- Er (298 K): density (experimental) 9.1 g/cm³
- ThO2 (fcc): density (experimental) 10 g/cm³